Q: What monoclinic angle β has been measured for Yb2GeSe4?
A: 108 °.